Reported measurements

## FeSO4(H2O) (298 K)
Measured results
formation enthalpy: -1243.7 kJ/mol

## ZnSO4(H2O) (298 K)
Measured results
formation enthalpy: -1304.5 kJ/mol

## Mg2SiO4 (orthorhombic, 298 K)
Measured results
formation enthalpy: -2172 kJ/mol

## Na2Fe2O4 (298 K)
Measured results
formation enthalpy: -1330.5 kJ/mol

## NaAlSi2O6 (jadeite, 298 K)
Measured results
formation enthalpy: -3020 kJ/mol

## IrF6 (orthorhombic)
Measured results
formation enthalpy: -580 kJ/mol

## MnCO3 (R-3c, rhodochrosite, 298 K)
Measured results
formation enthalpy: -889.3 kJ/mol

## BaCl2(H2O)2 (298.15 K)
Measured results
formation enthalpy: -1461.7 kJ/mol

## CdTe (F-43m, zincblende, 298 K)
Measured results
formation enthalpy: -102.6 kJ/mol

## BeO (298 K)
Measured results
formation enthalpy: -608.6 kJ/mol

## Cu2S (298 K)
Measured results
formation enthalpy: -81.2 kJ/mol

## MgO (298 K)
Measured results
formation enthalpy: -600 kJ/mol